Experimental results

| composition | thermal conductivity [W/(m K)], experimental |
|---|---|
| Cr5B3 (293 K) | 15.8 |
| SiB6 (343 K) | 9.62 |
| TaB2 (ceramic, pressed and sintered, density 11.7 g/cm3, 298 K) | 11 |
| W (1366 K) | 109 |
| Sn (approximate value, 294 K) | 62.3 |
| SiO2 (amorphous, film, PECVD interlevel dielectric) | 1 |
| LuAlO3 (Pnma, perovskite, undoped, approximate literature average) | 11 |
| Al2O3 (ceramic, 3-7% porosity, 373 K) | 29 |
| Co (800 K) | 58.2 |
| C (graphite, pyrolytic, in the basal plane, 400 K) | 1460 |
| Al2O3 (298 K) | 39.7 |
| AsS (polycrystal, monoclinic, 298 K) | 0.2 |
| Cu (ETP copper, 99.95% pure, 100 K) | 445 |
| Cu (Fm-3m, polycrystal, fcc, annealed, 99.9% commercial purity) | 385 |
| Au (99.999% pure, 83 K) | 335 |
| SiO2 (quartz, natural mineral, along c, 311 K) | 11.1 |